In the laboratory, Na2B4O7(H2O)10 (C2/c, borax) shows a melting point of 61 °C.
In the laboratory, WAl5 (incongruent) shows a melting point of 870 °C.
In the laboratory, Si2H6 shows a melting point of -132 °C.
In the laboratory, TiO2 (P42/mnm, rutile) shows a melting point of 1820 °C.
In the laboratory, FeSn2 (incongruent) shows a melting point of 496 °C.
According to lab measurements, BaBiI5 (incongruent) has a melting point of 406 °C.
According to lab measurements, Y3Al5O12 (Ia-3d, garnet, Nd-doped, about 1 at.%) has a melting point of 1950 °C.
In the laboratory, NaMnF3 shows a melting point of 762 °C.
According to lab measurements, Ba3O2Cl2 (incongruent) has a melting point of 995 °C.
According to lab measurements, CrCl3(H2O)6 has a melting point of 95 °C.
In the laboratory, AgCl0.25Br0.75 shows a melting point of 412 °C.
In the laboratory, Na2Ca3Si6O16 (devitrite, incongruent, to wollastonite plus melt) shows a melting point of 1050 °C.
In the laboratory, Mo3Ge shows a melting point of 1750 °C.
In the laboratory, As (sublimes at 614 C, below the melting point) shows a melting point of 817 °C.
According to lab measurements, Pm (β, bcc) has a melting point of 1040 °C.
In the laboratory, BF3(H2O)2 (Pnma) shows a melting point of 6 °C.
In the laboratory, K2WCl7 shows a melting point of 386 °C.
According to lab measurements, KI has a melting point of 667 °C.
According to lab measurements, Ti has a melting point of 1670 °C.
According to lab measurements, TaTeCl9 has a melting point of 182 °C.
In the laboratory, Be3N2 (β, approximate; decomposes and vaporises above 1400 C) shows a melting point of 2200 °C.
According to lab measurements, TlI has a melting point of 438 °C.
According to lab measurements, Fe3Mo3C has a melting point of 1400 °C.
In the laboratory, NH4Fe(SO4)2(H2O)12 (cubic) shows a melting point of 40 °C.
According to lab measurements, Pt3Pb (incongruent) has a melting point of 915 °C.
In the laboratory, As2O3 (cubic (arsenolite)) shows a melting point of 278 °C.
According to lab measurements, Na2B4O7 has a melting point of 742 °C.
According to lab measurements, Pt0.949Ir0.051 (5 wt% Ir) has a melting point of 1800 °C.
In the laboratory, Nb2O5 shows a melting point of 1480 °C.
In the laboratory, RbPbI3 shows a melting point of 416 °C.
According to lab measurements, Ni3Si (after solid-state transformation at 1035 C) has a melting point of 1170 °C.
In the laboratory, Cs2SO4 shows a melting point of 1010 °C.